Laboratory data

| composition | static permittivity, experimental |
|---|---|
| CsNO3 (at 0.5 MHz, in the basal plane, 298 K) | 9.4 |
| AgGaS2 (in the basal plane) | 8.51 |
| MgO (Fm-3m, rock-salt) | 9.77 |
| KNbO3 (orthorhombic mm2, unclamped, along x1) | 160 |
| Ca2Nb2O7 (at 50 MHz, approximate, along b) | 45 |
| Sr0.75Ba0.25Nb2O6 (P4bm, tetragonal tungsten bronze, along a) | 500 |
| Li2MoO4 (R-3, ceramic, rhombohedral R-3, microwave frequency, cold sintered, 95.7% dense) | 5.61 |
| La2BaZnO5 (ceramic, microwave frequency) | 20.3 |